- NaClO3 (cubic, 298 K): density (experimental) 2.49 g/cm³
- Ag2S (P21/c, acanthite): density (experimental) 7.2 g/cm³
- Na2SO4 (thenardite, specific gravity of mineral): density (experimental) 2.7 g/cm³
- BaCl2(H2O)2: density (experimental) 3.122 g/cm³